Measured properties

| compound | work function [eV], measured |
|---|---|
| Re (Richardson value) | 4.7 |
| WO3 (approximate, oxide layer formed on WSe2) | 6.7 |